Measured properties

Researchers measured MgWO4 (monoclinic) and found that its unit cell is a = 4.689 Å, b = 5.671 Å, c = 4.93 Å.